{"formula": "Al (typical value)", "source": "measured", "Young's modulus [GPa]": 70}
{"formula": "Ni (99.7% purity, 273 K)", "source": "measured", "Young's modulus [GPa]": 220.65}
{"formula": "SiO2 (amorphous, optical fibre)", "source": "measured", "Young's modulus [GPa]": 73}
{"formula": "TiN (film, DC sputtered, low density 4.79 g/cm3, N/Ti 0.98)", "source": "measured", "Young's modulus [GPa]": 290}
{"formula": "ZnO (ceramic, approximate, extrapolated to zero porosity)", "source": "measured", "Young's modulus [GPa]": 125}
{"formula": "Ru", "source": "measured", "Young's modulus [GPa]": 421.4}
{"formula": "SiC (ceramic, β, boron-doped sintered, secant modulus, not corrected for porosity, 298 K)", "source": "measured", "Young's modulus [GPa]": 378}
{"formula": "Mg (P63/mmc, hcp, along c)", "source": "measured", "Young's modulus [GPa]": 50.31}
{"formula": "Au (Fm-3m, fcc)", "source": "measured", "Young's modulus [GPa]": 74.5}
{"formula": "SiO2 (amorphous, drawn fibre, 20 um diameter, +/-20%)", "source": "measured", "Young's modulus [GPa]": 76}
{"formula": "H2O (P63/mmc, Ih, near the melting point, along c)", "source": "measured", "Young's modulus [GPa]": 12}
{"formula": "CF (monolayer, fluorographene, from 2D modulus 100 N/m, in the basal plane)", "source": "measured", "Young's modulus [GPa]": 300}
{"formula": "SiC (whisker, along its axis)", "source": "measured", "Young's modulus [GPa]": 700}
{"formula": "Dy (polycrystal, 300 K)", "source": "measured", "Young's modulus [GPa]": 68}
{"formula": "Fe40Ni40B20 (amorphous, magnetically saturated, 298 K)", "source": "measured", "Young's modulus [GPa]": 160}
{"formula": "W (fiber, along fiber axis)", "source": "measured", "Young's modulus [GPa]": 410}